Experimental results

formula, source, unit cell
Er2S3 (Sb2S3 type), lab-measured, "a = 10.526 Å, b = 3.824 Å, c = 10.374 Å"
CaAlSiO4(OH) (vuagnatite), lab-measured, "a = 7.055 Å, b = 8.542 Å, c = 5.683 Å"
CaHPO4(H2O)2, lab-measured, "a = 5.812 Å, b = 15.18 Å, c = 6.239 Å"
"ThTaN3 (Pm-3m, cubic perovskite)", lab-measured, a = 4.02 Å
"Ca2Al(OH)7(H2O)2.5 (double-layer, similar to C6, c is the layer spacing)", lab-measured, c = 7.58 Å
K2GeF6, lab-measured, "a = 5.63 Å, c = 4.66 Å"
PbBi4Te7 (trigonal), lab-measured, c = 24.07 Å
"TbB4 (P4/mbm, UB4 type)", lab-measured, "a = 7.118 Å, c = 4.029 Å"
"Fe (bcc (alpha), 298 K)", lab-measured, a = 2.867 Å
"BaSn2S3 (powder, α, orthorhombic)", lab-measured, "a = 11.58 Å, b = 14.08 Å, c = 15.18 Å"
K2Pb(SO4)2 (trigonal), lab-measured, a = 5.49 Å
Ag2FeSiSe4 (orthorhombic), lab-measured, "a = 7.653 Å, b = 6.529 Å, c = 6.638 Å"
"Cr0.3Ni0.7Fe2O4 (Fd-3m, powder, spinel)", lab-measured, a = 8.341 Å
AlH(UO2)(PO4)(OH)3(H2O)4 (ranunculite), lab-measured, "a = 11.1 Å, b = 17.7 Å, c = 18 Å"
"Zr3Pb (Pm-3n, A15)", lab-measured, a = 5.656 Å
Ca2V(PO4)(P2O7), lab-measured, "a = 6.391 Å, b = 6.636 Å, c = 19.071 Å"
CaI2(H2O)6 (P-31m), lab-measured, "a = 8.4 Å, c = 4.25 Å"
"PrBr3 (P63/m, Y(OH)3 type)", lab-measured, "a = 7.93 Å, c = 4.39 Å"
"SrSn0.6Fe0.4O3 (Pm-3m, powder, cubic perovskite, oxygen-deficient)", lab-measured, a = 3.993 Å
"Al1.66O1.98N0.34 (Fd-3m, spinel (gamma-AlON))", lab-measured, a = 7.953 Å
ErBaSrCu3O7 (multiphase sample), lab-measured, "a = 3.787 Å, b = 3.846 Å, c = 11.54 Å"
"NaNbO3 (orthorhombic perovskite, pseudo-monoclinic perovskite subcell, a = b, not the orthorhombic cell, 293 K)", lab-measured, a = 3.914 Å
"HfW2O8 (cubic, 299 K)", lab-measured, a = 9.13 Å
GdMnO3, lab-measured, "a = 5.317 Å, b = 5.863 Å, c = 7.433 Å"